In the laboratory, Bi2Sr2Nd1.64Ce0.36Cu2O10 (P4/nmm) shows a superconducting temperature of 14 K. In the laboratory, YBa2Cu3O6.93 (orthorhombic) shows a superconducting temperature of 92 K. In the laboratory, NbTi (Im-3m, bcc, nominal composition) shows a superconducting temperature of 9.8 K. According to lab measurements, Li2Pd3B has a superconducting temperature of 7.2 K. In the laboratory, YBa2Cu3O7 (film, orthorhombic, zero resistance, c-axis oriented film on bare Si(100), thermal coevaporation at 650 C, depressed relative to bulk) shows a superconducting temperature of 85 K. According to lab measurements, Ba0.6K0.4Fe2As2 (122) has a superconducting temperature of 38 K. According to lab measurements, CuS (P63/mmc, covellite) has a superconducting temperature of 1.6 K. In the laboratory, Tl1.79Ba2CaCu2O7.59 (tetragonal, as-quenched, prepared in sealed gold tube) shows a superconducting temperature of 94 K.